Reported measurements

| composition | hyperfine field [T], experimental |
|---|---|
| BaCr3Fe9O19 (P63/mmc, magnetoplumbite, 4f2 site, for Fe, 298 K) | 50.2 |
| FeF3 (amorphous, mean of distribution, vapour-deposited, for Fe) | 56 |
| HgCr2Se4 (A site, 199mHg probe, for Hg, 10 K) | 41.6 |
| Nd2Fe11.96Si2.04B (8j1 site, for Fe, 85 K) | 21 |
| Fe3O4 (magnetite, octahedral B site, average of Fe(II) and Fe(III), for Fe, 298 K) | 46 |
| MgFe2O4 (ceramic, A site, slow-cooled, extrapolated to 0 K, for Fe, 0 K) | 50.5 |
| Fe (dilute impurity in iron host, for Sr) | 10 |
| Y3Fe5O12 (Ia-3d, garnet, tetrahedral d site, for Fe, 85 K) | 46 |